[experimental] W (bcc, for H, 270 to 2500 K): activation energy of diffusion = 39.8 kJ/mol
[experimental] Fe0.9087Cr0.0913 (polycrystal, for Fe, 1173 to 1313 K): activation energy of diffusion = 237.4 kJ/mol
[experimental] NaCl (intrinsic self-diffusion, for Na): activation energy of diffusion = 174 kJ/mol
[experimental] Nb (for N, 633 to 933 K): activation energy of diffusion = 161.6 kJ/mol
[experimental] Be (for Be, in the basal plane, 800 to 1300 K): activation energy of diffusion = 158 kJ/mol
[experimental] KI (for Xe, 420 to 770 K): activation energy of diffusion = 98 kJ/mol
[experimental] Zn (P63/mmc, hcp, for Zn, in the basal plane): activation energy of diffusion = 96.4 kJ/mol
[experimental] Ag0.987Pb0.013 (for Ag, 973 to 1073 K): activation energy of diffusion = 182 kJ/mol
[experimental] SiO2 (amorphous, molecular water in fused silica, for H2O): activation energy of diffusion = 70 kJ/mol
[experimental] Cu0.52Zn0.48 (β, ordered, chemical interdiffusion coefficient, for Zn, 591 to 720 K): activation energy of diffusion = 150.7 kJ/mol
[experimental] TiO2 (P42/mnm, rutile, 3He, implanted, for He, along a): activation energy of diffusion = 126 kJ/mol
[experimental] Th (polycrystal, α, for Pa, 1039 to 1183 K): activation energy of diffusion = 312.8 kJ/mol
[experimental] NaCl (for Br, 770 to 920 K): activation energy of diffusion = 187 kJ/mol
[experimental] Be (for Ag, along c, 929 to 1170 K): activation energy of diffusion = 164.5 kJ/mol
[experimental] Cu2O (Pn-3m, cuprite, nominally dry, for O): activation energy of diffusion = 167 kJ/mol
[experimental] YBa2Cu3O7 (lattice diffusion, for Ba): activation energy of diffusion = 890 kJ/mol
[experimental] Co (Fm-3m, β, fcc, for Co): activation energy of diffusion = 283.4 kJ/mol
[experimental] KAlSi3O8 (orthoclase, for O): activation energy of diffusion = 107 kJ/mol
[experimental] Cu0.747Zn0.253 (interdiffusion, for Zn, 1043 to 1193 K): activation energy of diffusion = 136 kJ/mol
[experimental] ZrC (for Zr): activation energy of diffusion = 720 kJ/mol
[experimental] Nb (below 1000 K, for D): activation energy of diffusion = 12.3 kJ/mol
[experimental] Zn (for Zn, along c): activation energy of diffusion = 91.7 kJ/mol
[experimental] Al2O3 (for Al): activation energy of diffusion = 476.7 kJ/mol
[experimental] Mg (P63/mmc, hcp, for Mg): activation energy of diffusion = 135 kJ/mol